Experimental results

(NH4)2Ni(SO4)2(H2O)6 (H4_4 ((NH4)2Mg(SO4)2(H2O)6 type)) | experimental | monoclinic angle β 107.1 °
LaMn7O12 (monoclinic perovskite-like) | experimental | monoclinic angle β 91.3 °